Values from experiment

In the laboratory, Fe3(OH)2(Si2O5)2 (at 589 nm, least principal value) shows a refractive index of 1.6.

According to lab measurements, Al2SiO5 (P-1, at 589 nm, kyanite, least principal value) has a refractive index of 1.7.

In the laboratory, Os (at 633 nm) shows a refractive index of 3.9.

In the laboratory, KCl (at 589 nm, sylvite, mineral) shows a refractive index of 1.5.